In the laboratory, NaFeO2 (trigonal, 298 K) shows a standard entropy of 88 J/(mol K).

According to lab measurements, ZnGeAs2 has a standard entropy of 150.7 J/(mol K).